Reported measurements

Researchers measured PbBr2 (at 589 nm, middle principal value) and found that its refractive index is 2.476.

Researchers measured MgSiF6(H2O)6 (at 589 nm, trigonal, anisotropic crystal) and found that its refractive index is 1.3439.

When CsI (film, evaporated film, approximate) is measured, the refractive index is 1.9.

When Er4(SiO4)3 (at 589 nm, least principal value) is measured, the refractive index is 1.78.

When PbFe4As10O22 (P-1, at 589 nm, ludlockite, greatest principal value) is measured, the refractive index is 2.11.

When ZrSiO4 (I41/amd, zircon, least principal value) is measured, the refractive index is 1.926.

When CaZrAl9O15(BO3) (at 589 nm, painite, in the basal plane) is measured, the refractive index is 1.816.

Researchers measured PbTe (infrared) and found that its refractive index is 5.5.

When NaBr(H2O)2 (at 589 nm, greatest principal value) is measured, the refractive index is 1.5252.

When NaCe(SO4)2 (at 589 nm, least principal value) is measured, the refractive index is 1.624.

When CaSO4(H2O)0.5 (at 589 nm, α, least principal value) is measured, the refractive index is 1.559.

When Cu2(OH)3Cl (at 535 nm, atacamite, least principal value) is measured, the refractive index is 1.831.

When Ti0.2Si0.8O2 (amorphous, film, at 550 nm, dip-coated sol-gel film) is measured, the refractive index is 1.61.

Researchers measured Al0.4Ga0.6As (at 700 nm) and found that its refractive index is 3.5.

Researchers measured Ca2Zn(AsO4)2(H2O)2 (P-1, at 589 nm, gaitite, least principal value) and found that its refractive index is 1.713.

When CaSO4(H2O)2 (at 589 nm, gypsum, mean of the principal indices) is measured, the refractive index is 1.524.

Researchers measured Cd(NH3)4SeSO3 (at 589 nm, greatest principal value) and found that its refractive index is 1.683.

Researchers measured KAl3Si3O10(OH)2 (at 589 nm, muscovite, coarsely lamellar natural muscovite, middle principal value) and found that its refractive index is 1.58.

When CaHPO4(H2O)2 (at 589 nm, monoclinic, least principal value) is measured, the refractive index is 1.539.

Researchers measured Zn(AsO3OH)(H2O) (P-1, at 589 nm, koritnigite, greatest principal value) and found that its refractive index is 1.693.

Researchers measured CsI (at emission maximum, 420 or 310 nm) and found that its refractive index is 1.95.

When SiO2 (amorphous, at 230.2 nm, vitreous silica, type III silica, 1101 K) is measured, the refractive index is 1.536.

When MgO (3-5 um infrared band) is measured, the refractive index is 1.67.

When CaS2O6(H2O)4 (at 589 nm, trigonal) is measured, the refractive index is 1.5496.